Laboratory data

formula	resistivity (experimental) [μΩ cm]
Cr3C2 (Pnma, D5_10)	75
Ag (400 K)	2.241